Measured properties

By experiment, one obtains for Na6Al6Si6O24(H2O)8 (P-43n, powder, sodalite) a unit cell of a = 8.85 Å.
By experiment, one obtains for KHSO4 (mercallite) a unit cell of a = 8.41 Å, b = 9.8 Å, c = 18.97 Å.
By experiment, one obtains for ZrB2 (P6/mmm, AlB2 type) a unit cell of a = 3.17 Å, c = 3.53 Å.
Measurements on NbBr5 (orthorhombic) yield a unit cell of c = 18.55 Å.
By experiment, one obtains for Mg2Ni (Ca) a unit cell of a = 5.18 Å, c = 13.19 Å.
By experiment, one obtains for V2MgO4 (cubic) a unit cell of a = 8.41 Å.
Measurements on Ce0.5Y0.5PdAl (P-62m, ZrNiAl type, phase 1 (smaller c/a) of two coexisting isostructural phases, 300 K) yield a unit cell of a = 7.21 Å, c = 4.07 Å.
Measurements on Se (A8 (stable form), 298 K) yield a unit cell of a = 4.37 Å, c = 4.96 Å.
Measurements on VC0.87 (Fm-3m, B1 (NaCl)) yield a unit cell of a = 4.16 Å.
By experiment, one obtains for Pd0.89Ta2S5 (Nb2Pd0.71Se5 type) a unit cell of a = 12.2 Å, b = 3.27 Å, c = 15.18 Å.
By experiment, one obtains for NaBiSe2 (Fm-3m, disordered NaCl type) a unit cell of a = 5.85 Å.
Measurements on Cd3(AsO4)2 (graftonite structure) yield a unit cell of a = 9.29 Å, b = 11.94 Å, c = 6.6 Å.
By experiment, one obtains for PbZrO3 (perovskite pseudocell, c/a 0.988) a unit cell of a = 4.15 Å.
By experiment, one obtains for V3Pt (Pm-3n, A15) a unit cell of a = 4.82 Å.
Measurements on PdH (Fm-3m, β, NaCl type, extrapolated to stoichiometric PdH) yield a unit cell of a = 4.11 Å.
Measurements on Co(NH3)6(SO4)(ClO4) (Fm-3m, K2PtCl6 type) yield a unit cell of a = 10.95 Å.